Li2SiS3 (equilibrium orthorhombic) | experimental | unit cell a = 11.664 Å, b = 6.735 Å, c = 5.926 Å
EuSF (P4/nmm, powder, PbFCl type) | experimental | unit cell a = 3.874 Å
Cu2CdGeS4 (orthorhombic) | experimental | unit cell c = 6.312 Å
OsS2 (Pa-3, C2 pyrite) | experimental | unit cell a = 5.64 Å
K2WO4 (monoclinic) | experimental | unit cell a = 12.383 Å, b = 6.119 Å, c = 7.553 Å
Lu0.2Y0.8AlO3 (powder, orthorhombic perovskite, Ce-doped, composition is that of the melt) | experimental | unit cell c = 7.361 Å
Ba(Sr0.5Re0.5)O3 (tetragonal perovskite) | experimental | unit cell a = 8.6 Å, c = 8.29 Å
HCa2Nb3O10(H2O)0.8 (P4/mmm, powder, β-form) | experimental | unit cell a = 3.865 Å, c = 15.113 Å
GdAg2 (I4/mmm, MoSi2 type) | experimental | unit cell a = 3.728 Å, c = 9.296 Å
HgSO4(H2O) | experimental | unit cell a = 7.881 Å, b = 5.419 Å, c = 8.976 Å
WO3 (α, monoclinic, 133 K) | experimental | unit cell a = 5.275 Å, b = 5.155 Å, c = 7.672 Å
BaPd2 (Fd-3m, C15) | experimental | unit cell a = 7.967 Å
CaAl2(PO4)2F2 (abuite, orthorhombic) | experimental | unit cell a = 11.818 Å, b = 11.993 Å, c = 4.687 Å
Fe3P (body-centred tetragonal) | experimental | unit cell a = 9.108 Å, c = 4.455 Å
SmCo3.9BH4.1 (P6/mmm, CeCo4B type, 298 K) | experimental | unit cell a = 5.271 Å, c = 7.311 Å
CuScSi (TiNiSi type) | experimental | unit cell a = 6.566 Å, b = 3.976 Å, c = 7.224 Å
Bi4Te2S (R-3m, joséite-B) | experimental | unit cell a = 4.33 Å, c = 40.75 Å
PbSO4 (anglesite) | experimental | unit cell a = 6.957 Å, b = 8.476 Å, c = 5.398 Å
TaCl4N3 | experimental | unit cell a = 13.662 Å, b = 8.821 Å, c = 13.188 Å
SmP5O14 (monoclinic I) | experimental | unit cell a = 8.75 Å, b = 8.944 Å, c = 12.99 Å
Ca (face-centered cubic, 298 K) | experimental | unit cell a = 5.582 Å
DyCo2B2 (I4/mmm, 298 K) | experimental | unit cell c = 9.354 Å
RhThGa (P-62m, Fe2P type) | experimental | unit cell a = 7.214 Å, c = 4.044 Å
Ge8Sb2Te11 (trigonal, 92 K) | experimental | unit cell a = 4.203 Å, c = 10.458 Å
Y3FeB7 (Y3FeB7 type, 298 K) | experimental | unit cell c = 9.295 Å
ThGeS (powder, tetragonal) | experimental | unit cell a = 3.93 Å
Cu3Ge (ε1, distorted monoclinic) | experimental | unit cell a = 2.631 Å, b = 4.2 Å, c = 4.568 Å
Cu0.5Co0.5Fe2O4 (Fd-3m, powder, spinel) | experimental | unit cell a = 8.384 Å
BaCeO3 (orthorhombic perovskite) | experimental | unit cell a = 8.777 Å, b = 6.236 Å, c = 6.216 Å
Y(NH2BH3)3 (monoclinic) | experimental | unit cell a = 13.189 Å, b = 7.822 Å, c = 14.874 Å
Ge2Ni2Y (I4/mmm, ThCr2Si2 type) | experimental | unit cell a = 4.042 Å, c = 9.776 Å
Ba7.99Ga15.80Cu0.03Sn30.17 (I-43m, type-VIII clathrate, 300 K) | experimental | unit cell a = 11.588 Å